Laboratory data

When C (hexagonal) is measured, the elastic constant C11 is 1160 GPa.